| compound | unit cell, experimental |
|---|---|
| Al2.4Cu8.6Nd (I41/amd, BaCd11 type) | a = 10.277 Å, c = 6.584 Å |
| K2CaNi(NO2)6 (J2_1 or related cubic structure) | a = 10.34 Å |
| TbPd2Ge (YPd2Si type) | a = 7.39 Å, b = 7.028 Å, c = 5.598 Å |
| KB5O8 (β) | c = 14.72 Å |
| RbCl (Fm-3m, NaCl structure) | a = 6.571 Å |
| Mn4Si7 (P-4c2, polycrystal, tetragonal) | a = 5.525 Å, c = 17.489 Å |
| Mn82Si15Al3 (octagonal quasicrystal, period along eightfold axis) | c = 6.2 Å |
| InBi (P4/nmm, tetragonal PbO (B10) type) | a = 5 Å |
| BaSiO3 (orthorhombic) | a = 4.57 Å |
| WP (orthorhombic) | a = 5.717 Å, b = 6.219 Å, c = 3.238 Å |
| CuI (γ, cubic) | a = 6.04 Å |
| LaBa2Cu3O7.06 (orthorhombic, 10 K) | a = 3.903 Å, b = 3.92 Å, c = 11.735 Å |